Experimental results

Measurements on CaSO3(H2O)2 (298 K) yield a standard entropy of 44 cal/(mol K).

Measurements on U3O8 (298 K) yield a standard entropy of 68 cal/(mol K).